- Zn3In2S6 (hexagonal, calculated from lattice parameters): density (measured) 4.31 g/cm³
- NiCl2(H2O)2 (C2/m, X-ray density): density (measured) 2.621 g/cm³
- CaCO3 (calcite): density (measured) 2.724 g/cm³
- CaCO3 (R-3c, calcite, 293 K): density (measured) 2.67 g/cm³
- EuNi12B6 (R-3m, SrNi12B6 type, calculated from unit cell): density (measured) 7.84 g/cm³
- MgSiO3 (perovskite, magnesium end-member, 298 K): density (measured) 4.1 g/cm³
- Y3Al5O12 (Ia-3d, garnet, doped with 1 at% Nd): density (measured) 4.56 g/cm³
- Pb0.9983Tl0.0017 (77 K): density (measured) 11.548 g/cm³
- Be (drawn wire fibre): density (measured) 1.8 g/cm³
- NbCoNiSn (Fm-3m, polycrystal, full-Heusler, 98.48% dense, spark plasma sintered, nominal composition): density (measured) 9.258 g/cm³
- Na1.72Al10.66Li0.30O17 (R-3m, beta″ alumina, calculated from X-ray cell): density (measured) 3.28 g/cm³
- H2O (C2/c, ice V, 110 K): density (measured) 1.24 g/cm³